Consider lithium iodide, which has an energy gap of 6.1 eV.

Trilithium bismuthide has a 0.7 eV energy gap.